MnCr2O4 (Fd-3m, spinel) by measurement -> unit cell a = 8.43 Å
Fe0.910O (wüstite) by measurement -> unit cell a = 4.28 Å